Measured properties

[experimental] Th (polycrystal, 573.2 K): resistivity = 32.5 μΩ cm
[experimental] Rh (residual resistivity subtracted, 160 K): resistivity = 2.12 μΩ cm
[experimental] MoSi2 (film, approximate, metal on polysilicon, annealed 1100 C): resistivity = 90 μΩ cm
[experimental] Mn (I-43m, α, typical bulk value): resistivity = 150 μΩ cm